Values from experiment

GaN (donor, 0/+ transition, approximate, assignment from GL2 band, for N vacancy) | experimental | defect level below the conduction band 100 meV
GaN (P63mc, wurtzite, donor, Ga site, from 1s-2p+ transition corrected for low-field nonlinearity, for Si) | experimental | defect level below the conduction band 30.4 meV
SiC (F-43m, 3C, donor, shallower level (ED1), for N) | experimental | defect level below the conduction band 54 meV
GaP (donor, Ga site, for Ge, 2 K) | experimental | defect level below the conduction band 204 meV
Si (donor, excited state 2p0, for As) | experimental | defect level below the conduction band 11.5 meV
Si (D- state (0/-), second electron bound to neutral substitutional donor, zero magnetic field, for P) | experimental | defect level below the conduction band 1.7 meV
ZnSe (donor, interstitial Li, for Li) | experimental | defect level below the conduction band 21 meV
GaN (donor, Ga site, for Ge) | experimental | defect level below the conduction band 30 meV
GaAs (donor, Ga site, low temperature, for Si) | experimental | defect level below the conduction band 5.839 meV
SiC (P63mc, 4H, donor, hexagonal site, Nd = 1.2e17 cm-3, for N) | experimental | defect level below the conduction band 47 meV
Ge (Fd-3m, diamond structure, donor, substitutional, for P) | experimental | defect level below the conduction band 12 meV
Si (double donor, first level, annealed 0.75 h, 1e14 cm-3 thermal donors, for oxygen thermal donor) | experimental | defect level below the conduction band 60 meV
Si (donor, ground 1s(A1) state, for P) | experimental | defect level below the conduction band 45.5 meV
Si (neutral substitutional donor, ground state 1s(A1), for Te) | experimental | defect level below the conduction band 198.8 meV
Si (donor, ground state 1s(A1), for P, 10 K) | experimental | defect level below the conduction band 45.58 meV
Si (donor, substitutional, for As) | experimental | defect level below the conduction band 53.7 meV
Si (donor, neutral, ground state, for As) | experimental | defect level below the conduction band 53.51 meV
GaN (shallow donor, tentative Si assignment, for Si) | experimental | defect level below the conduction band 28.8 meV
Si (donor, substitutional, for As) | experimental | defect level below the conduction band 53.8 meV
GaAs (deep donor, approximate, for As antisite (EL2)) | experimental | defect level below the conduction band 750 meV
GaN (donor, tentative impurity identification, for Si) | experimental | defect level below the conduction band 28.8 meV
Si (donor, for P) | experimental | defect level below the conduction band 45.31 meV
Ge (donor, neutral, ground state, for P) | experimental | defect level below the conduction band 12.76 meV
GaAs (donor, Ga site, for Sn) | experimental | defect level below the conduction band 5.82 meV